As measured, MgSiO3 (polycrystal, perovskite, 298 K) is found to have a thermal conductivity of 5.1 W/(m K).
In6Sb5Te (8e+18 carriers per cm³, lattice part) was studied experimentally, and its thermal conductivity equals 3.1 W/(m K).
BeO (P63mc, wurtzite) was studied experimentally, and its thermal conductivity equals 309.34 W/(m K).
Si3N4 (ceramic, typical recommended value, 1273 K) was studied experimentally, and its thermal conductivity equals 18.5 W/(m K).
Zn (298 K) was studied experimentally, and its thermal conductivity equals 121.1 W/(m K).
As measured, Ag0.855Cd0.145 is found to have a thermal conductivity of 100 W/(m K).
Nb was studied experimentally, and its thermal conductivity equals 52.25 W/(m K).
As measured, Cu4Sn7S16 (300 K) is found to have a thermal conductivity of 1 W/(m K).
SiC (P63mc, 6H, 298 K) was studied experimentally, and its thermal conductivity equals 400 W/(m K).
Au (298 K) was studied experimentally, and its thermal conductivity equals 310.8 W/(m K).
(LaS)1.197NbS2 (polycrystal, misfit-layered, lattice part, textured polycrystal, nominal composition, in the basal plane, 950 K) was studied experimentally, and its thermal conductivity equals 0.9 W/(m K).
As measured, TiC (1273 K) is found to have a thermal conductivity of 37.5 W/(m K).
As measured, Cu (pure, approximate value, 298 K) is found to have a thermal conductivity of 400 W/(m K).
As measured, TiO2 (298 K) is found to have a thermal conductivity of 5 W/(m K).
As measured, ZrB2 (P6/mmm, ceramic, reaction hot-pressed, low porosity and impurities) is found to have a thermal conductivity of 127 W/(m K).
Al2O3 (ceramic, 99% pure, average of commercial products, 298 K) was studied experimentally, and its thermal conductivity equals 25 W/(m K).